Experimental results

## NaRbZrF6 (congruent)
Measured results
melting point: 642 °C

## As (under its own vapour pressure, not 1 atm)
Measured results
melting point: 814.5 °C